Reported measurements

[measured] SiC (β cubic, 298 K): standard entropy = 4 cal/(mol K)
[measured] Fe0.947O (wustite, 298 K): standard entropy = 14 cal/(mol K)
[measured] PbO (massicot, orthorhombic, 298 K): standard entropy = 16 cal/(mol K)
[measured] GaAs (298 K): standard entropy = 15 cal/(mol K)
[measured] CdBr2 (R-3m, CdCl2 type, 298 K): standard entropy = 33 cal/(mol K)
[measured] UN1.73 (298 K): standard entropy = 16 cal/(mol K)
[measured] AgBr (Fm-3m, NaCl type, 298 K): standard entropy = 26 cal/(mol K)
[measured] Au (298 K): standard entropy = 11 cal/(mol K)
[measured] Al2Si2O5(OH)4 (halloysite, 298 K): standard entropy = 49 cal/(mol K)
[measured] CaMgSi2O6 (diopside, 298 K): standard entropy = 34 cal/(mol K)
[measured] Cu (298 K): standard entropy = 7.8 cal/(mol K)
[measured] MnO (nonstoichiometric compound, 298 K): standard entropy = 14 cal/(mol K)
[measured] Rb (298.15 K): standard entropy = 18 cal/(mol K)
[measured] UOBr2 (298 K): standard entropy = 38 cal/(mol K)
[measured] BeAl2O4 (chrysoberyl, 298 K): standard entropy = 16 cal/(mol K)
[measured] Ca3Si2O7 (298 K): standard entropy = 50 cal/(mol K)
[measured] Dy2O3 (includes estimated entropy below lowest measured temperature, 298.15 K): standard entropy = 36 cal/(mol K)
[measured] Na2SO4(H2O)10 (298 K): standard entropy = 142 cal/(mol K)
[measured] N2O5 (solid, 298 K): standard entropy = 43 cal/(mol K)
[measured] Be2SiO4 (phenacite, 298.15 K): standard entropy = 15 cal/(mol K)
[measured] YCl3 (CrCl3 type, 298 K): standard entropy = 33 cal/(mol K)
[measured] Fe0.947O (wustite, 298 K): standard entropy = 14 cal/(mol K)
[measured] NaAlSiO4 (nepheline, 298 K): standard entropy = 29 cal/(mol K)
[measured] NaAlSi3O8 (high albite (analbite), 298 K): standard entropy = 55 cal/(mol K)